Reported measurements

| compound | unit cell, measured |
|---|---|
| BaNiO3 (P63mc, BaNiO3 type, hexagonal) | c = 4.832 Å |
| K2CoF4 (tetragonal) | a = 4.074 Å, c = 13.085 Å |